composition	Néel temperature (lab-measured) [K]
MnO2 (P42/mnm, pyrolusite (β))	92
FeGe (monoclinic)	335
Sr0.73CuO2 (polycrystal, approximate value)	10
Yb3Ga5O12 (Ia-3d, garnet, long-range order, below a higher-temperature short-range ordering step)	0.054
LiCr0.7Fe0.3O2 (approximate)	35
Mn3GaC	164
SmPt2Si2	5.1
UOTe (P4/nmm)	157
K2CoF4	108
GdPdSn (Pnma, TiNiSi type)	14
FeGe2	285
GdMo6S8	0.85
DyVO4	3.1
NdCo2B2C	3
Rb2MnCl4 (I4/mmm, K2NiF4 type)	56
ZnCr2Se4 (Fd-3m, spinel, onset of planar screw (helical) spin structure)	20
NaMnF4 (powder)	13
CeNi8CuGe4 (approximate)	0.2
IrMn3 (atomically disordered phase)	730
Mn (α)	96
Cu3(CO3)2(OH)2 (azurite, one-third of the Cu dipoles order)	1.9
LaTiO3 (Pnma, perovskite, most stoichiometric samples)	146
Fe51Mn34Ni15	311
Fe3GeTe2 (transition from ferromagnetic state; phases coexist between 152 and 220 K)	152
CoO (Fm-3m, CoO(II), NaCl structure, defective form, half of cation and anion sites vacant)	270
Sm (lower of two transitions)	14
Cr2O3 (R-3c, eskolaite (α), approximate)	308
VOCl	80
HoCo2Si2 (I4/mmm)	15
FeOOH (Pnma, goethite, approximate value)	400
Pr0.5Sr0.5MnO3 (approximate; first-order ferromagnetic to antiferromagnetic transition)	140
NpCo2Si2 (I4/mmm, ThCr2Si2 type)	44